Sm(NO3)3(H2O)4 (at 589 nm, greatest principal value) | measured | refractive index 1.6
S (at 535 nm, α, orthorhombic, least principal value) | measured | refractive index 2
HAl2Fe3(PO4)4F(H2O)18 (at 589 nm, middle principal value) | measured | refractive index 1.5
Y2O3 (film, optical coating) | measured | refractive index 1.8
Fe2TiO5 (at 671 nm, pseudobrookite, Li light, middle principal value) | measured | refractive index 2.4
P2O5 (amorphous) | measured | refractive index 1.6
PbSO4 (at 589.3 nm, anglesite, middle principal value, 291 K) | measured | refractive index 1.9
Al (film, at 2000 nm) | measured | refractive index 1.8
NaIO3 (Pnma, at 589 nm, orthorhombic, middle principal value) | measured | refractive index 1.6
CaS2O6(H2O)4 (at 589 nm, in the basal plane, 298 K) | measured | refractive index 1.6
CaTiSiO5 (at 589 nm, titanite, mean of the principal indices) | measured | refractive index 2
HgS (at 5300 nm, trigonal (32), along c, 293 K) | measured | refractive index 2.9
Ca3Al6Si18O48(H2O)18 (at 589 nm, epistilbite, least principal value) | measured | refractive index 1.5
ZnS (at 3e+06 nm, millimetre-wave) | measured | refractive index 2.9
CaFe3O(Si2O7)(OH) (at 589 nm, ilvaite, anisotropic crystal) | measured | refractive index 1.9
Fe3Mg4Si8O22(OH)2 (at 589 nm, middle principal value) | measured | refractive index 1.6
Si (mean over infrared transmission region) | measured | refractive index 3.4
CuCl2(H2O)2 (at 589 nm, eriochalcite, middle principal value) | measured | refractive index 1.7
Gd2SiO5 (emission peak 430 nm) | measured | refractive index 1.9
HIO3 (at 633 nm, α, middle principal value) | measured | refractive index 2
NaF (at 5000 nm) | measured | refractive index 1.3
BiOCl (at 589 nm, tetragonal) | measured | refractive index 2.1
PbSO4 (at 589 nm, anglesite, mineral) | measured | refractive index 1.9
Pb5(VO4)3Cl (at 589 nm, vanadinite, least principal value) | measured | refractive index 2.4
CuFe4(SO4)6(OH)2(H2O)20 (at 589 nm, cuprocopiapite, middle principal value) | measured | refractive index 1.6
TiOSO4(H2O)2 (at 589 nm, least principal value) | measured | refractive index 1.6
BeAl2O4 (at 589 nm, chrysoberyl, synthetic alexandrite, flux-grown, Cr-doped, least principal value) | measured | refractive index 1.7
Zn(NH3)2Cl2 (at 589 nm, middle principal value) | measured | refractive index 1.6
LiNbO3 (at 1058.2 nm, trigonal, along c) | measured | refractive index 2.2
S (at 527 nm, orthorhombic (rhombic), least principal value) | measured | refractive index 2
GaAs (at 633 nm) | measured | refractive index 3.8
TiO2 (I41/amd, powder, anatase, pigment, single average value) | measured | refractive index 2.5